compound	formation enthalpy (lab-measured) [kJ/mol]
FeSO4(NH3)4 (298 K)	-1389.1
HgSO4 (298 K)	-704.3
FeSe2 (298 K)	-108.7
Ag2O2 (298 K)	-24.3